Measured properties

Experiment gives Mg4Ta2O9 (ceramic, ordered corundum-type, at microwave frequencies) a static permittivity of 11.5.
Experiment gives Si3N4 (amorphous, film, LPCVD, up to 8 at% H, 298 K) a static permittivity of 7.
Experiment gives Ba4Eu9.33Ti18O54 (ceramic, at microwave frequency) a static permittivity of 77.
Experiment gives KH2AsO4 (tetragonal (-42m), along c) a static permittivity of 21.
Experiment gives SmNb0.75Ta0.25TiO6 (ceramic, microwave frequency) a static permittivity of 41.6.
Experiment gives Ba0.29Sr0.71Zr0.973Ti0.027O3 (ceramic, at microwave frequency) a static permittivity of 38.
Experiment gives Ca0.66La0.17Nd0.17Ti0.66Ga0.34O3 (ceramic, at 8 GHz) a static permittivity of 43.6.
Experiment gives FeCO3 (siderite, at about 100 MHz, along c) a static permittivity of 6.8.
Experiments find that SrSO4 (celestite, at radio frequency, along c) has a static permittivity of 8.26.
Experiments find that La4PrCrTi3O15 (ceramic, at microwave frequencies) has a static permittivity of 34.6.
Experiments find that Al2O3 (ceramic, at 1 kHz, 99.9% alumina, translucent, 3.99 g/cm3) has a static permittivity of 10.1.
Experiments find that Bi0.48Na0.44K0.04Ba0.04TiO3 (film, eps33, at 10 or 100 kHz) has a static permittivity of 530.
Experiments find that La3Ga5SiO14 (Ca3Ga2Ge4O14 type, along c) has a static permittivity of 50.7.
Experiment gives Ba2NaNb5O15 (orthorhombic tungsten bronze, along b, 298 K) a static permittivity of 246.
Experiment gives Y2O3 (film) a static permittivity of 17.
Experiments find that CaYAlO4 (ceramic, sintered at 1450 C) has a static permittivity of 18.9.
Experiments find that ZrO2 (film, 12.5 nm ALD film in W/ZrO2/In2O3 stack, annealed in N2) has a static permittivity of 28.2.
Experiments find that Ta2O5 (film, e-beam evaporated, highest annealing temperature, crystallised) has a static permittivity of 28.
Experiments find that SrSnO3 (ceramic, at 1 MHz, 293 K) has a static permittivity of 18.
Experiment gives RbTiOPO4 (along c) a static permittivity of 18.54.
Experiments find that MgWO4 (component eps22, 5-500 kHz, 298 K) has a static permittivity of 18.
Experiment gives H2O (P63/mmc, ice Ih, 233 K) a static permittivity of 101.9.
Experiment gives NiWO4 (component 11, at 5-500 kHz, along a, 298 K) a static permittivity of 17.4.
Experiments find that BaBi2Nb2O9 (film, at 100 kHz, 2 wt% excess Bi, 300 nm film on Pt/Si, 298 K) has a static permittivity of 335.
Experiment gives CaSnO3 (ceramic, perovskite) a static permittivity of 16.
Experiment gives Bi4Ti3O12 (film, at 500 kHz, highly c-axis oriented) a static permittivity of 103.
Experiment gives GaAs (cubic -43m, unclamped (constant stress)) a static permittivity of 12.5.
Experiment gives GaAs (microwave frequency, typical substrate value) a static permittivity of 12.5.
Experiments find that Hf0.37Ti0.75O2 (film, from MIM capacitance density, PEALD film with about 6% C and 2% Cl residue, 298 K) has a static permittivity of 21.6.
Experiments find that BaTiO3 (film, MOCVD film on p-InSb (111)) has a static permittivity of 743.
Experiments find that ZnO (P63mc, wurtzite, 298 K) has a static permittivity of 8.5.
Experiments find that Ba3Zr0.09Ni0.125Zn0.845Ta1.94O9 (ceramic, perovskite, at microwave frequency) has a static permittivity of 29.3.